Reported measurements

Measurements on AlN (P63mc, wurtzite) yield a bulk modulus of 209 GPa.
Measurements on H2O (ice, 269 K) yield a bulk modulus of 9 GPa.
By experiment, one obtains for CoO (298 K) a bulk modulus of 190.5 GPa.
By experiment, one obtains for AgCl (Fm-3m, rock salt, adiabatic, 293 K) a bulk modulus of 44.19 GPa.
By experiment, one obtains for CO2 (Pa-3, adiabatic, 200 K) a bulk modulus of 4.92 GPa.
Measurements on TiO2 (P42/mnm, rutile) yield a bulk modulus of 215 GPa.
Measurements on Al2O3 (isothermal) yield a bulk modulus of 252.5 GPa.
By experiment, one obtains for BN (F-43m, zinc blende, 300 K) a bulk modulus of 400 GPa.
Measurements on Al2O3 (R-3c, corundum (α), ruby, 0.05 mol% Cr3+, to 50 GPa, 300 K) yield a bulk modulus of 253 GPa.
By experiment, one obtains for MgAl2O4 (isothermal, isotropic average from single-crystal moduli, 300 K) a bulk modulus of 207.9 GPa.
By experiment, one obtains for P (3-coordinated) a bulk modulus of 36 GPa.
By experiment, one obtains for AlAs (cubic) a bulk modulus of 78 GPa.
Measurements on NaF yield a bulk modulus of 49.3 GPa.
By experiment, one obtains for W (isotropic average from single-crystal elastic constants, 300 K) a bulk modulus of 310.8 GPa.
Measurements on U (approximate value) yield a bulk modulus of 110 GPa.
Measurements on EuS (Fm-3m, cubic, 77 K) yield a bulk modulus of 50 GPa.
Measurements on NaAlSi3O8 (albite, K0' = 6) yield a bulk modulus of 54 GPa.
By experiment, one obtains for Ag (Fm-3m, fcc, 298 K) a bulk modulus of 103.6 GPa.
Measurements on Ne (solid, isothermal) yield a bulk modulus of 1 GPa.
By experiment, one obtains for NaBr (Fm-3m, NaCl type, mean cation polyhedral modulus, equals crystal's by symmetry) a bulk modulus of 20 GPa.
By experiment, one obtains for Rh (face-centered cubic) a bulk modulus of 270.5 GPa.
Measurements on Sn (298 K) yield a bulk modulus of 51.98 GPa.
By experiment, one obtains for RbF (Fm-3m, rock salt, adiabatic, 300 K) a bulk modulus of 28.02 GPa.
By experiment, one obtains for Ni75Al19Nb6 a bulk modulus of 183 GPa.
By experiment, one obtains for Ag (fcc, low-temperature limit) a bulk modulus of 108.72 GPa.
By experiment, one obtains for TiC (Fm-3m, rock-salt) a bulk modulus of 242 GPa.
By experiment, one obtains for (Ca0.87Mg0.59Fe0.21Ti0.06Al0.17)(Si1.72Al0.28)O6 (C2/c, fassaite) a bulk modulus of 114 GPa.
By experiment, one obtains for U (polycrystal, α-rolled at 600 C, 298 K) a bulk modulus of 105 GPa.
Measurements on Mg1.86Fe1.08Ca0.06Al2Si3O12 (garnet, adiabatic, 298 K) yield a bulk modulus of 173.6 GPa.
Measurements on CaF2 (derived from measured single-crystal elastic constants) yield a bulk modulus of 86 GPa.
By experiment, one obtains for BaF2 (from single-crystal elastic constants, 298 K) a bulk modulus of 58.4 GPa.
By experiment, one obtains for Ca3Al2Si3O12 (Ia-3d, grossular) a bulk modulus of 169.1 GPa.